Laboratory data

- Ca (for C, 773 to 1073 K): activation energy of diffusion (measured) 97.5 kJ/mol
- Al (interdiffusion, 0-0.5 at.% Si, for Si, 617 to 904 K): activation energy of diffusion (measured) 123.9 kJ/mol
- Co (fcc, for Co, 944 to 1743 K): activation energy of diffusion (measured) 304 kJ/mol
- Al (for Co, 724 to 930 K): activation energy of diffusion (measured) 175.7 kJ/mol
- Fe0.4Pd0.6 (polycrystal, for Pd, 1373 to 1523 K): activation energy of diffusion (measured) 266.3 kJ/mol
- Pd (low hydrogen concentration, for D): activation energy of diffusion (measured) 19.8 kJ/mol
- Zn (for Zn): activation energy of diffusion (measured) 91 kJ/mol
- Cu (for Cu): activation energy of diffusion (measured) 205.3 kJ/mol